formula	cohesive energy (experimental) [kcal/mol]
Bi (enthalpy of atomisation at 298 K, not 0 K, 298 K)	49.7
RbI (298 K)	125.5